By experiment, one obtains for Kr (solid, free-standing crystal, 60 K) a thermal conductivity of 0.49 W/(m K). By experiment, one obtains for C (amorphous, 1500 K) a thermal conductivity of 3.48 W/(m K). Measurements on Li0.5Fe2.5O4 (inverse spinel, approximate value, 298 K) yield a thermal conductivity of 6.28 W/(m K). Measurements on KCl yield a thermal conductivity of 6.5 W/(m K).